Values from experiment

| formula | longitudinal speed of sound [km/s], lab-measured |
|---|---|
| MgO (zero-pressure intercept of linear fit to low-pressure data, along [110]) | 9.921 |
| Mg0.85Fe0.15SiO3 (orthopyroxene, quasi-longitudinal, along [011]) | 7.806 |
| B4C (ceramic, initial density 2.5 g/cm3) | 13.78 |
| Mg1.86Fe0.14SiO4 (olivine, along [010]) | 7.725 |
| AlN (ceramic, hot pressed, 2 um grains, 1% voids) | 10.72 |
| Pt | 4.15 |
| MgO (Fm-3m, rock salt, Hill average of single-crystal elastic constants, 298 K) | 9.699 |
| K2.8Li1.55Nb5.11O15 (tetragonal, Hill average of single-crystal constants, adiabatic, 298 K) | 6.519 |
| YBa2Cu3O7 (ceramic, orthorhombic, sinter-forged, textured, 98% dense, 12 MHz, in the basal plane) | 4.4 |
| Mg1.82Fe0.18SiO4 (Fd-3m, ringwoodite, aggregate average, 298 K) | 9.69 |
| Cu (along [110], 293 K) | 4.96 |
| Na2CoGeO4 (along a) | 5.54 |
| CaGeO3 (polycrystal, cubic, sample density 4.87 g/cm3) | 8.15 |
| Ba8Al15Si31 (clathrate, sample A, 298 K) | 6.04 |
| TeO2 (tetragonal, along [100]) | 2.98 |
| Al (isotropic solid, 293 K) | 6.26 |
| Ni (bulk (plate) velocity) | 6.04 |
| SrO (Fm-3m, rock salt, Hill average from single-crystal constants, 300 K) | 5.674 |
| Hg2Cl2 (calomel, along c, 293 K) | 3.3434 |
| SiO2 (amorphous, fused quartz) | 5.9 |
| SiO2 (quartz, average for zero-porosity isotropic aggregate) | 6.05 |
| Be (polycrystal, 300 K) | 12.55 |
| TmFeO3 (from domain-wall velocity anomaly) | 6.2 |
| Pd77.5Cu6Si16.5 (amorphous) | 4.495 |
| (Mg0.92Fe0.072)2SiO4 (olivine, Hill average of single-crystal constants, 298 K) | 8.422 |
| K0.75Rb0.25Cl (Fm-3m, rock salt, Hill average from single-crystal constants, 300 K) | 3.615 |
| Na0.42Ca0.58Al1.58Si2.42O8 (plagioclase, along [101]) | 7.05 |
| TiO2 (P42/mnm, rutile, Hill average from single-crystal constants, 298 K) | 9.2 |
| GaSb (along [111], 293 K) | 4.51 |
| RbCl (Fm-3m, polycrystal, NaCl structure, derived from elastic constants and density, VRH average) | 3.093 |
| Cu | 4.65 |
| LiNbO3 (propagation along x, along a) | 6.5487 |